In the laboratory, CsRb2PdF5 (P4/mbm, tetragonal) shows a unit cell of a = 7.579 Å, c = 6.455 Å.

In the laboratory, Ca3Mn2O7 (I4/mmm, Ruddlesden-Popper n=2) shows a unit cell of a = 3.683 Å, c = 19.575 Å.

In the laboratory, (ZrO2)0.98(Y2O3)0.02 (P42/nmc, tetragonal, fluorite-type non-primitive cell, 298 K) shows a unit cell of a = 5.101 Å.

In the laboratory, Ca2B6O11(H2O)13 (inyoite) shows a unit cell of a = 10.63 Å, b = 12.06 Å.

In the laboratory, Y2SiO5 (monoclinic C) shows a unit cell of a = 14.458 Å, b = 6.749 Å, c = 10.422 Å.

According to lab measurements, Ba12Sn4S23 (monoclinic) has a unit cell of a = 13.406 Å, b = 12.423 Å, c = 26.85 Å.

In the laboratory, Mn2O3 (orthorhombically distorted bixbyite, Pcab setting, 298 K) shows a unit cell of c = 9.405 Å.

According to lab measurements, ZrV2 (Fd-3m, C15) has a unit cell of a = 7.44 Å.

According to lab measurements, FeSb (P63/mmc, NiAs type, composition may deviate from nominal) has a unit cell of a = 4.06 Å, c = 5.13 Å.

According to lab measurements, YBa2Cu3O7 (film, orthorhombic, on Si3N4/MgO) has a unit cell of a = 3.82 Å, c = 11.66 Å.

According to lab measurements, P (black (A17)) has a unit cell of a = 4.38 Å, b = 10.5 Å, c = 3.31 Å.

According to lab measurements, K3TlCl6(H2O)2 has a unit cell of a = 15.87 Å, c = 18.05 Å.

In the laboratory, LaP7 shows a unit cell of a = 7.923 Å, b = 11.656 Å, c = 6.989 Å.

According to lab measurements, Ta2N (P63/mmc, hexagonal) has a unit cell of a = 3.06 Å, c = 4.96 Å.

In the laboratory, MoO3 (molybdite, 299 K) shows a unit cell of a = 3.962 Å, b = 13.858 Å, c = 3.697 Å.

In the laboratory, Pb7Sb8S19 (heteromorphite, monoclinic) shows a unit cell of a = 13.628 Å.

According to lab measurements, NiSbS (P213, ullmannite) has a unit cell of a = 5.881 Å.

According to lab measurements, YRh3 (P63/mmc, CeNi3 type) has a unit cell of c = 17.36 Å.

In the laboratory, Rb (cI2) shows a unit cell of a = 5.7 Å.

According to lab measurements, Sr2IrO3.96 (oxygen-deficient, delta about 0.04, 90 K) has a unit cell of a = 5.481 Å, c = 25.815 Å.

In the laboratory, Au3Cd (P4/mmm, α1 (L1_0), stable below about 400 °C) shows a unit cell of a = 4.111 Å, c = 4.133 Å.

In the laboratory, LaBa2Cu3O7 (La-123, tetragonal, nominal composition) shows a unit cell of a = 3.923 Å, c = 11.78 Å.

In the laboratory, Y3Ga5O12 (Ia-3d, cubic) shows a unit cell of a = 12.277 Å.

In the laboratory, YbPO4 (I41/amd, xenotime) shows a unit cell of a = 6.809 Å, c = 5.964 Å.